Reported measurements

Researchers measured In (randomly oriented crystals, for Au, 293 to 413 K) and found that its diffusion prefactor D0 is 0.009 cm²/s.
When Cu (Fm-3m, fcc, for O) is measured, the diffusion prefactor D0 is 0.017 cm²/s.
When Ti (polycrystal, β, for Fe, 1273 to 1473 K) is measured, the diffusion prefactor D0 is 0.0056 cm²/s.
When Fe0.874Cr0.126 (for Fe, 953 to 1093 K) is measured, the diffusion prefactor D0 is 2.9 cm²/s.
Researchers measured Li (polycrystal, for Sb, 414 to 449 K) and found that its diffusion prefactor D0 is 1.6e+10 cm²/s.
Researchers measured U (Im-3m, γ (bcc), high-temperature linear part of Arrhenius plot, for Nb) and found that its diffusion prefactor D0 is 0.0487 cm²/s.
When Cu (vacancy mechanism, for Ni) is measured, the diffusion prefactor D0 is 2.3 cm²/s.
Researchers measured Si (neutral vacancy component, for Al) and found that its diffusion prefactor D0 is 1.385 cm²/s.
Researchers measured Fe0.396Ni0.604 (γ, 0-0.1 wt% C, for C, 1123 to 1373 K) and found that its diffusion prefactor D0 is 0.296 cm²/s.
When Pd0.95Cu0.05 (for T) is measured, the diffusion prefactor D0 is 0.0046 cm²/s.
When CaTiSiO5 (titanite, 4He, for He) is measured, the diffusion prefactor D0 is 60 cm²/s.
Researchers measured NiAl2O4 (for Cr) and found that its diffusion prefactor D0 is 0.0012 cm²/s.